Reported measurements

- EuO (at 23 GHz, 293 K): static permittivity (lab-measured) 24
- GaP (F-43m, zincblende, low frequency): static permittivity (lab-measured) 11
- SiO2 (quartz, at 17 GHz, in the basal plane, 295 K): static permittivity (lab-measured) 4.443
- Li2O (298 K): static permittivity (lab-measured) 8.1
- Lu2O3 (film, ALD film on Si, partly amorphous, 298 K): static permittivity (lab-measured) 11
- AgCl (Fm-3m, rock salt (B1), at 1 MHz): static permittivity (lab-measured) 12.3
- Ba4.2Nd9.2Ti18O54 (ceramic, at 3.4 GHz): static permittivity (lab-measured) 88
- Ba0.54Sr0.46Nb2O6 (doped with 1.0 wt% La2O3, along c, 298 K): static permittivity (lab-measured) 1200
- CdSe (P63mc, wurtzite, in the basal plane): static permittivity (lab-measured) 9.15
- KH2AsO4 (paraelectric, point group -42m, clamped (constant strain), in the basal plane): static permittivity (lab-measured) 53
- BaTiTa4O13 (ceramic, at 4.6 GHz): static permittivity (lab-measured) 46
- BaZr0.35Ti0.65O3 (film, perovskite, polycrystalline 0.4 um film on Pt/Ti/SiO2/Si, zero field, low frequency, 293 K): static permittivity (lab-measured) 419
- Ba(Tb0.5Nb0.5)O3 (complex perovskite, at microwave frequencies): static permittivity (lab-measured) 39
- YTiTaO6 (ceramic, microwave frequency): static permittivity (lab-measured) 22.1
- InP (F-43m, zincblende, 77 K): static permittivity (lab-measured) 11.93
- Ba4.5Sm9Ti18O54 (ceramic, microwave frequency): static permittivity (lab-measured) 83.22